Laboratory data

Task: give the experimental result for Pd7Se2 (P21/a setting, revised cell).
Answer: unit cell a = 9.44 Å, b = 5.37 Å, c = 5.5 Å